MoAl3
Bandgap: 0 eV

Ce3Al11
Bandgap: 0 eV

lithium strontium hexafluoroaluminate
Bandgap: 10.4 eV

aluminum sulfide
Bandgap: 4.1 eV